Measured properties

compound	diffusion prefactor D0 (experimental) [cm²/s]
Co0.211Ni0.789 (polycrystal, contains 0.1-0.2 Mg, for Ni, 1433 to 1683 K)	0.45
Hf (polycrystal, α, host contains 1.5 wt% Zr, for C, 1393 to 2033 K)	74
Au (Fm-3m, fcc, for Au)	0.12
Ti (β, chemical diffusion, dilute solute, for C, 1613 to 1873 K)	0.006
Li (bcc, second term of two-exponential fit, for Li)	95
Ca5(PO4)3F (apatite, for He)	50
Si (intrinsic doping conditions, for Sb)	4.58
V (bcc, for V)	0.2
Au5Al2 (approximate, from intermetallic layer growth; techniques not mutually consistent, for Al, 594 to 672 K)	0.005
Fe (γ, approximate value, for Fe)	0.18
Ag2SO4 (β, for Ag, 373 to 703 K)	6.7e-05
InSb (for Co)	1e-07
Pb0.257Tl0.743 (for Pb, 480 to 504 K)	0.691
Zr0.9742Ta0.0258 (for Zr, 1173 to 1473 K)	6e-05
Cr0.98Nb0.02 (interdiffusion, for Cr-Nb, 1373 to 1897 K)	34
Cr0.218Fe0.168Ni0.614 (polycrystal, for Fe, 1286 to 1536 K)	2.22
V (Im-3m, bcc, for H)	0.00031
Au0.49Zn0.51 (β', for Au, 701 to 923 K)	0.016
CoCrFeMnNi (fcc, for Ni)	19.7
UO2 (polycrystal, for Pu, 1473 to 1773 K)	0.34
Nb0.10Ti0.90 (polycrystal, for U, 1173 to 1673 K)	0.035
Ag0.7Zn0.3 (65Zn tracer, for Zn, 773 to 973 K)	0.46
Ta (Im-3m, bcc, dilute limit, below 250 K, for H)	2.8e-06
Co (chemical diffusion, 0-15 at% Mo, for Mo, 1073 to 1573 K)	2.48
Fe3Al (Im-3m, A2, approximate composition, for Fe)	0.32
Ti (polycrystal, β, for W, 1173 to 1523 K)	0.0036
CsI (for Cs, 593 to 823 K)	2.1
Si (vacuum diffusion, for B, 1373 to 1523 K)	5.1
Sn (for Sb, in the basal plane, 463 to 499 K)	73
Mo0.001W0.999 (polycrystal, for W, 2473 to 3073 K)	24
Si (for Ga)	4
KI (for Xe, 420 to 770 K)	1.5